Reported measurements

Researchers measured Pr0.8Eu0.2Co2P2 (I4/mmm, ThCr2Si2 type, Co 3d sublattice ordering) and found that its magnetic order is ferromagnetic.